compound	density (measured) [g/cm³]
Hg2Cl2	7.2
Rb2Se	3.22
CaO2(H2O)8 (tetragonal, 298 K)	1.7
BaAl12O19	3.69
GdAl4	4.568
NiPtCl6(H2O)6	2.798
HgPo (Fm-3m, halite type)	11.1
ZrO2 (Fm-3m, cubic, calculated from lattice parameters)	6.09
Sr2(BN2)Cl (orthorhombic, X-ray density)	3.501
CaCO3 (Pnma, aragonite, specific gravity relative to water at 4 C)	2.95
ZnO (powder, pigment, given as specific gravity)	5.65
Mg(OH)2 (brucite)	2.39
ZnGa2O4	6.1544
LaCl3(H2O)7	2.23
Al2BeO4 (Pnma, chrysoberyl)	3.72
Ta4AlC3 (P63/mmc, α, theoretical density from lattice parameters)	12.92
Hg3O2SO4 (trigonal, experimental density)	8.32
SiC (α (hexagonal))	3.21
TaB2 (hexagonal, theoretical density)	12.54
Pr (hcp, 293 K)	6.779
RbCdI3(H2O) (Cc)	3.9
Pb6As2O7Cl4 (heliophyllite, specific gravity, natural mineral)	6.886
Cu2S (α, orthorhombic)	5.6
K4SnS4(H2O)4 (triclinic, calculated from lattice parameters)	2.29
ZrP2 (orthorhombic)	5.1
Ag3SbS3 (R3c, pyrargyrite)	5.82
PbWO4 (stolzite)	8.2
PaO2 (Fm-3m, fluorite)	10.45
NaBr(H2O)2	2.176
TeBr4 (monoclinic, 288 K)	4.31
Sn	7.18
Fe3(PO4)2(H2O)4 (ludlamite, specific gravity)	3.12